Experimental results

SbOCl (P21/c, monoclinic, shortest of several, for Sb-O) was studied experimentally, and its bond length equals 1.99 Å.
As measured, Mo4O11.2F0.8 (MoO3 type, shortest of six distances in distorted octahedron, for Mo-O) is found to have a bond length of 1.65 Å.
CsNb4Cl11 (average of peripheral cluster bonds, for Nb-Nb) was studied experimentally, and its bond length equals 2.95 Å.
Nb3Cl8 (within metal cluster, for Nb-Nb) was studied experimentally, and its bond length equals 2.81 Å.
Tl2Ba2CaCu2O8 (2212, to O1 site, for Ba-O, 90 K) was studied experimentally, and its bond length equals 2.785 Å.
In2Se3 (film, high-temperature wurtzite superstructure (hP30), three shortest of four neighbours, fourth is longer, for In-Se) was studied experimentally, and its bond length equals 2.43 Å.
As measured, La2NiO4 (in-plane oxygen, for Ni-O) is found to have a bond length of 1.93 Å.
As measured, TiO2 (Pbca, brookite, shortest in distorted octahedron, for Ti-O) is found to have a bond length of 1.87 Å.